composition, source, activation energy of diffusion [kcal/mol]
"Co0.049Ti0.951 (polycrystal, for Ti, 1076 to 1573 K)", measured, 38.3
"Cu (for H, 703 to 923 K)", measured, 9.2
"Mg (for Sb, in the basal plane, 781 to 896 K)", measured, 33
"Ce (polycrystal, δ, for La, 998 to 1048 K)", measured, 24.5
"BeO (polycrystal, for Be, 1423 to 2073 K)", measured, 62.5
"Fe (Im-3m, α, δ, for S, 1023 to 1724 K)", measured, 48.4
Al (for Si), measured, 30.5
"Ag0.67Cd0.33 (polycrystal, for Cd, 803 to 1043 K)", measured, 34.95
"Se (polycrystal, for Zr, 313 to 373 K)", measured, 6.3
"NaCl (self-diffusion, for Cl)", measured, 53
"Au (Fm-3m, fcc, for Au, 977 to 1321 K)", measured, 41.7
"LiH (self-diffusion, for H)", measured, 22
"Pb (2 at% Sn, for Sn, 518 to 558 K)", measured, 26.2
"Th (polycrystal, α, for Th, 963 to 1183 K)", measured, 71.6
"H2O (ice, tritium tracer, for H)", measured, 13.5
"Al (bulk lattice self-diffusion, for Al)", measured, 30.1
"Ni (chemical diffusion, dilute solute, for C, 1003 to 1293 K)", measured, 40.2
"Ag0.987Pb0.013 (for Ag, 923 to 1123 K)", measured, 43.5
"W (self-diffusion, for W)", measured, 153.1
"Cu (interdiffusion, at 0 at.% Al, for Al, 985 to 1270 K)", measured, 44.24
Cu0.92Si0.08 (for Si), measured, 53.8
"CoO (Fm-3m, rock salt, cobalt-deficient, in 1 atm O2, for Co, 1073 to 1623 K)", measured, 34.5
"Ni (chemical diffusion, 0-1.5 at% W, for W, 1423 to 1563 K)", measured, 76.8
"Fe (polycrystal, γ, for C, 1073 to 1673 K)", measured, 34
"CoO (cation-deficient Co1-yO, at oxygen pressure 6.58e-4 atm, for Co, 1223 to 1573 K)", measured, 39.6
"KCl (low temperature, for K)", measured, 18
"Ti (Im-3m, β, for V, 1173 to 1523 K)", measured, 32.2
"Hf (β, for Hf, 2058 to 2433 K)", measured, 43.8
"Cr (polycrystal, higher-energy of two components, for Fe, 1253 to 1693 K)", measured, 79.3
"Nb0.89Ti0.11 (polycrystal, for Nb, 1973 to 2473 K)", measured, 91
"Fe2O3 (cation self-diffusion, for Fe)", measured, 120
"Fe (polycrystal, α, for W, 1028 to 1148 K)", measured, 55.1